Values from experiment

| compound | refractive index, measured |
|---|---|
| NaCl (at 10600 nm) | 1.5 |
| SiO2 (at 589 nm, tridymite, pure synthetic, middle principal value) | 1.5 |
| CaCO3 (Pnma, at 589 nm, aragonite, vibration along b, greatest principal value) | 1.7 |
| Pd2Si (at 12398 nm, hexagonal, in the basal plane) | 9 |
| Pb5(VO4)3Cl (at 589 nm, vanadinite, single listed index of anisotropic mineral) | 2.4 |
| KHSO4 (Pbca, at 589 nm, mercallite, greatest principal value) | 1.5 |
| InAs (298 K) | 3.5 |
| Fe3(PO4)2(H2O)8 (at 589 nm, vivianite, fresh, unoxidised, greatest principal value) | 1.6 |
| InP (at 4131 nm) | 3.1 |
| CaSO4 (at 589 nm, γ (soluble anhydrite), in the basal plane) | 1.5 |
| Li2CaAl4(PO4)4(OH)4 (at 589 nm, bertossaite, middle principal value) | 1.6 |
| Cs2Mg(SO4)2(H2O)6 (at 434 nm, greatest principal value) | 1.5 |
| NH4H2PO4 (at 656.3 nm, tetragonal, in the basal plane) | 1.5 |
| Ca2B6O11(H2O)5 (at 589 nm, colemanite, least principal value, 298 K) | 1.6 |
| Si3N4 (amorphous, film, sputtered film, middle of transparent range) | 1.9 |
| Mg3ClB7O13 (at 589 nm, boracite, orthorhombic, single value) | 1.7 |
| Zn2AsO4(OH) (at 589 nm, adamite, birefringent, single value) | 1.7 |
| GaAs (at 400 nm) | 4.4 |
| Ca3Fe4(OH)6(H2O)3(AsO4)4 (at 589 nm, arseniosiderite, pseudo-uniaxial, extraordinary ray, along c) | 1.8 |
| ZnCO3 (R-3c, at 670.8 nm, smithsonite, in the basal plane) | 1.8 |
| InAs (at 4000 nm) | 3.5 |
| SiO2 (at 394 nm, quartz, along c, 296 K) | 1.6 |
| Ca2Al2SiO7 (P-421m, at 589 nm, gehlenite, in the basal plane) | 1.7 |
| Mn5(AsO4)2(OH)4 (at 589 nm, least principal value) | 1.8 |
| CaAl2Si4O12(H2O)4 (at 589 nm, laumontite, single value for anisotropic crystal) | 1.5 |
| Rh(NH3)3(NO2)3 (at 589 nm, greatest principal value) | 1.8 |
| LiNaSiO3 (at 589 nm, greatest principal value) | 1.6 |
| CuCl2(H2O)2 (Pmna, at 589 nm, middle principal value) | 1.7 |
| BaAl2O4(H2O)2 (at 589 nm, least principal value) | 1.6 |
| Bi2Te3 | 9.2 |
| NaClO4 (at 589 nm, orthorhombic, least principal value) | 1.5 |
| Ta2O5 (at 1500 nm, thin-film databook value) | 2 |